Values from experiment

## N2O4 (solid)
Measured results
melting point: -12.3 °C

## SnNiSe2 (incongruent)
Measured results
melting point: 730 °C

## CaCl2 (hydrophilite)
Measured results
melting point: 782 °C

## NaI (Fm-3m, rock-salt)
Measured results
melting point: 661 °C